Reported measurements

compound, source, density [g/cm³]
"Na2Hg3S4(H2O)2 (orthorhombic, calculated from X-ray cell)", experimental, 5.22
ThN1.23H (fcc), experimental, 9.39
"Al2O3 (α, commercial continuous fibre, >99 wt% Al2O3)", experimental, 3.9
CuInSe2 (298 K), experimental, 5.65
Fe0.94Si0.06 (298 K), experimental, 7.675
"LiNdP4O12 (C2/c, monoclinic)", experimental, 3.39
Ho2O3 (cubic), experimental, 8.36
"KHCO3 (P21/c, monoclinic)", experimental, 2.17
LaH3 (fcc), experimental, 5.28
"Al2O3 (R-3c, corundum, synthetic sapphire)", experimental, 3.99
GdMn2O5 (Pbam), experimental, 6.46
"Ca2Fe3(AsO4)3O2(H2O)3 (C2/c, arseniosiderite, measured specific gravity)", experimental, 3.6